Experimental results

- CePt3Si: superconducting temperature (lab-measured) 0.46 K
- RbHgC8 (stage 2): superconducting temperature (lab-measured) 1.4 K
- Bi2Sr2CaCu2O8 (transition width 3.5 K): superconducting temperature (lab-measured) 89 K
- Ta0.35Nb0.35Hf0.1Zr0.1Ti0.1 (film, bcc, 100 nm thick film): superconducting temperature (lab-measured) 2.7 K
- TiV: superconducting temperature (lab-measured) 6.1 K
- Mo3P: superconducting temperature (lab-measured) 5.3 K
- ZrRu2 (P63/mmc, C-14): superconducting temperature (lab-measured) 1.8 K
- YBa2Cu4O8 (nominal formula, oxygen content variable): superconducting temperature (lab-measured) 80 K
- La1.93Sr0.07CuO4: superconducting temperature (lab-measured) 14 K
- YBa2Cu3O7 (Pmmm, orthorhombic defect perovskite, approximate, annealed in oxygen at 400-500 C): superconducting temperature (lab-measured) 90 K
- Al30Hf8Nb23Ta23Ti8Zr8 (Im-3m): superconducting temperature (lab-measured) 7 K
- Ti0.48Zr0.05Nb0.47 (as-cast): superconducting temperature (lab-measured) 8.7 K
- YBa2Cu3O7 (film, zero resistance, plasma-sprayed thick polycrystalline coating, oxygen deficiency about 0.1): superconducting temperature (lab-measured) 90 K
- TiC (Fm-3m, NaCl type): superconducting temperature (lab-measured) 3.4 K
- LaFe4P12 (filled skutterudite): superconducting temperature (lab-measured) 4 K
- IrSiTh (LaPtSi type): superconducting temperature (lab-measured) 6.5 K